## Co (K1)
Lab-measured results
magnetic anisotropy constant: 0.4 MJ/m³

## Mn1.8Fe1.2O4 (195 K)
Lab-measured results
magnetic anisotropy constant: -0.004 MJ/m³

## FePt (tetragonal, K1, 298 K)
Lab-measured results
magnetic anisotropy constant: 7 MJ/m³

## Ni (cubic, printed as magnitude, easy axis <111>, 298 K)
Lab-measured results
magnetic anisotropy constant: -0.005 MJ/m³

## LaCo5 (P6/mmm, CaCu5 type)
Lab-measured results
magnetic anisotropy constant: 6.5 MJ/m³

## Ni
Lab-measured results
magnetic anisotropy constant: -0.0055 MJ/m³

## La2Fe14B (effective K1, 4.2 K)
Lab-measured results
magnetic anisotropy constant: 0.7 MJ/m³

## PbFe12O19 (M-type hexaferrite, 298 K)
Lab-measured results
magnetic anisotropy constant: 0.22 MJ/m³

## GdCo4B (K1, 147 K)
Lab-measured results
magnetic anisotropy constant: 0.45 MJ/m³

## YCo5 (P6/mmm, CaCu5 type, 298 K)
Lab-measured results
magnetic anisotropy constant: 5.2 MJ/m³

## Mn0.819Fe2.135O4 (290 K)
Lab-measured results
magnetic anisotropy constant: -0.00096 MJ/m³

## Co0.1Fe2.9O4 (powder, inverse spinel)
Lab-measured results
magnetic anisotropy constant: 0.1 MJ/m³

## Mn0.45Zn0.35Fe2.20O4 (293 K)
Lab-measured results
magnetic anisotropy constant: 0.0002 MJ/m³

## MgFe2O4 (spinel, 298 K)
Lab-measured results
magnetic anisotropy constant: -0.003 MJ/m³

## Ni (cubic, K1, 298 K)
Lab-measured results
magnetic anisotropy constant: -0.005 MJ/m³

## Ni2MnGa (nonmodulated tetragonal martensite, easy plane, nominal composition)
Lab-measured results
magnetic anisotropy constant: -0.203 MJ/m³

## Sr2FeMoO6 (double perovskite)
Lab-measured results
magnetic anisotropy constant: 0.028 MJ/m³

## Pr2Fe14B (effective K1, 4.2 K)
Lab-measured results
magnetic anisotropy constant: 24 MJ/m³

## NiFe2O4 (300 K)
Lab-measured results
magnetic anisotropy constant: -0.0062 MJ/m³

## Co0.7Zn0.3Fe2O4 (473 K)
Lab-measured results
magnetic anisotropy constant: -0.0021 MJ/m³

## Mn0.53Mg0.75Co0.023Fe1.71O3.98 (298 K)
Lab-measured results
magnetic anisotropy constant: -0.0028 MJ/m³

## Fe (Im-3m, bcc, 300 K)
Lab-measured results
magnetic anisotropy constant: 0.048 MJ/m³

## Yb2Co17
Lab-measured results
magnetic anisotropy constant: -0.2 MJ/m³

## Ni3Fe (298 K)
Lab-measured results
magnetic anisotropy constant: 0.00012 MJ/m³

## Fe0.25Co0.25Ni0.5 (293 K)
Lab-measured results
magnetic anisotropy constant: 0.0004 MJ/m³

## Co (hcp)
Lab-measured results
magnetic anisotropy constant: 0.5 MJ/m³

## Gd2Co14B (K1, 4.2 K)
Lab-measured results
magnetic anisotropy constant: -1.27 MJ/m³

## YCo5 (total uniaxial anisotropy energy, 298 K)
Lab-measured results
magnetic anisotropy constant: 5.8 MJ/m³

## Ni2MnGa (martensite, uniaxial constant Ku, martensite phase)
Lab-measured results
magnetic anisotropy constant: 0.117 MJ/m³

## Fe3O4 (Fd-3m, magnetite, 298 K)
Lab-measured results
magnetic anisotropy constant: -0.011 MJ/m³

## Y2Co14B (K1, 4.2 K)
Lab-measured results
magnetic anisotropy constant: -1.2 MJ/m³

## Co (hcp, K1, 298 K)
Lab-measured results
magnetic anisotropy constant: 0.47 MJ/m³